Laboratory data

| compound | unit cell, experimental |
|---|---|
| RhMg (Pm-3m, CsCl type, 298 K) | a = 3.099 Å |
| KCl (Fm-3m, rock salt) | a = 6.26 Å |
| Cu2BaGeSe4 (trigonal) | a = 6.49 Å |
| LiVP2O7 | a = 4.805 Å, b = 8.113 Å, c = 6.939 Å |
| Al (99.5% purity) | a = 4.05 Å |
| LiCd (Fd-3m, B32 (NaTl type)) | a = 6.687 Å |
| HoB4 (tetragonal) | a = 7.087 Å, c = 4.008 Å |
| PbTiO3 (Pm-3m, cubic perovskite) | a = 3.961 Å |